Experimental results

When KCl (Tl+ diffusing in from vapour (vapour-solid interface), for Tl) is measured, the activation energy of diffusion is 1.08 eV.

When Ge (for Ga) is measured, the activation energy of diffusion is 3.15 eV.

Researchers measured SiO2 (amorphous, for O) and found that its activation energy of diffusion is 1.3 eV.

Researchers measured SiC (F-43m, β, CVD, 60 ppm Cu, for Si, 2273 to 2573 K) and found that its activation energy of diffusion is 9.45 eV.

When Ni (for Ni) is measured, the activation energy of diffusion is 2.95 eV.

Researchers measured Au (for Au) and found that its activation energy of diffusion is 1.9 eV.

Researchers measured Ni (low concentration, for Ti) and found that its activation energy of diffusion is 2.6626 eV.

Researchers measured Ag (self-diffusion, volume diffusion, for Ag) and found that its activation energy of diffusion is 1.9926 eV.

Researchers measured ZrCr2H0.04 (hexagonal Laves, for H) and found that its activation energy of diffusion is 0.06 eV.

When Si (for Al) is measured, the activation energy of diffusion is 3.28 eV.

Researchers measured InAs (concentration dependence not accounted for, for Zn) and found that its activation energy of diffusion is 1.17 eV.

When NaCl (anion diffusion via vacancy pairs only, from fit to tracer diffusion in divalent-doped crystals, for Cl) is measured, the activation energy of diffusion is 2.63 eV.